Experimental results

Task: give the experimental result for Sb2Se3 (298 K).
Answer: formation enthalpy -30.5 kcal/mol

Q: What formation enthalpy has been measured for CaAl2Si2O8 (hexagonal, 298 K)?
A: -1004.3 kcal/mol.